Experimental results

DyNi2B2C by measurement -> bulk modulus 200 GPa
NiS2 (vaesite, isothermal, linear P-V fit to 4 GPa) by measurement -> bulk modulus 109 GPa